Reported measurements

La (Im-3m, γ, body-centered cubic, high-temperature phase, stable above 1150 K) | lab-measured | unit cell a = 4.26 Å
EuSm2Te4 (rhombohedral EuEr2Te4 type) | lab-measured | unit cell a = 7.727 Å, c = 11.9 Å